Experimental results

## Ce0.9Ir4Sb10.2Sn1.8 (Im-3, filled skutterudite)
Lab-measured results
unit cell: a = 9.27 Å

## PtO (P42/mmc, B17 type)
Lab-measured results
unit cell: a = 3.04 Å, c = 5.33 Å

## CuSbS2 (wolfsbergite)
Lab-measured results
unit cell: b = 3.792 Å, c = 14.485 Å

## FeSe2 (marcasite)
Lab-measured results
unit cell: a = 4.801 Å, b = 5.778 Å, c = 3.587 Å

## Cs2TiCl6
Lab-measured results
unit cell: a = 10.23 Å

## Bi2O3 (α, monoclinic, 298 K)
Lab-measured results
unit cell: a = 5.85 Å, b = 8.165 Å, c = 7.51 Å

## Y2Co7 (R-3m, Gd2Co7 type)
Lab-measured results
unit cell: a = 5.002 Å, c = 36.15 Å

## CaAl2Si3O10(H2O)3 (scolecite, Cc setting, beta near 90 deg)
Lab-measured results
unit cell: a = 18.53 Å, b = 18.99 Å, c = 6.56 Å

## Y3Ga5O12 (Ia-3d, garnet)
Lab-measured results
unit cell: a = 12.27 Å

## MoSi2 (I4/mmm, MoSi2 type)
Lab-measured results
unit cell: a = 3.203 Å, c = 7.887 Å

## SmGa2Se4 (orthorhombic, full cell, doubled relative to subcell)
Lab-measured results
unit cell: a = 21.34 Å, b = 21.6 Å

## CaSO4(H2O)0.5 (bassanite)
Lab-measured results
unit cell: a = 17.559 Å, b = 6.962 Å, c = 12.07 Å